Measured properties

Researchers measured Cu2O (fused from sintered pieces in oxygen, 168 K) and found that its thermal conductivity is 0.0755 W/(cm K).

When H2O (P63/mmc, ice Ih, 73.15 K) is measured, the thermal conductivity is 0.087 W/(cm K).

When KH2PO4 (along a, 114.6 K) is measured, the thermal conductivity is 0.0289 W/(cm K).

When SnO2 (ceramic, 98 wt% SnO2, bulk density 6.5 g/cm3, 423.5 K) is measured, the thermal conductivity is 0.238 W/(cm K).

Researchers measured Sn (at least 99.9% pure, 10 K) and found that its thermal conductivity is 19.3 W/(cm K).

Researchers measured Be2C (298 to 898 K) and found that its thermal conductivity is 0.209 W/(cm K).

Researchers measured Si (high purity, 100 K) and found that its thermal conductivity is 9.5 W/(cm K).

When Mg2SiO4 (ceramic, sintered, bulk density 2.8 g/cm3, 298 K) is measured, the thermal conductivity is 0.034 W/(cm K).

Researchers measured Hf (hcp, 773 K) and found that its thermal conductivity is 0.205 W/(cm K).

When As (gray, rhombohedral, 298 K) is measured, the thermal conductivity is 0.502 W/(cm K).

Researchers measured Nb (273 K) and found that its thermal conductivity is 0.533 W/(cm K).

Researchers measured Be3Al2Si6O18 (P6/mcc, beryl, aquamarine variety, along c, 320.4 K) and found that its thermal conductivity is 0.0544 W/(cm K).

Researchers measured Sn (I41/amd, β (white tin), along c, 273.2 K) and found that its thermal conductivity is 0.527 W/(cm K).

When Ag (1200 K) is measured, the thermal conductivity is 3.58 W/(cm K).

Researchers measured Co (4.2 K) and found that its thermal conductivity is 0.54 W/(cm K).

Researchers measured Ho (along c, 298 K) and found that its thermal conductivity is 0.22 W/(cm K).